Reported measurements

Measurements on C8Rb (stage 1) yield a superconducting temperature of 0.026 K. By experiment, one obtains for CeNi2B2C (I4/mmm, LuNi2B2C type) a superconducting temperature of 0.1 K. By experiment, one obtains for YBa2Cu3O7 (film, c-axis oriented film on LaAlO3) a superconducting temperature of 90 K. Measurements on Nb0.67Zr0.33 (Im-3m, A2 (bcc)) yield a superconducting temperature of 11 K. By experiment, one obtains for SN (polymer (SN)x) a superconducting temperature of 0.26 K. By experiment, one obtains for Ag0.20Zn0.80 a superconducting temperature of 0.14 K. Measurements on La1.84Ba0.16CuO4 (approximate composition) yield a superconducting temperature of 30 K. Measurements on YMo6S8 (Chevrel phase) yield a superconducting temperature of 3 K.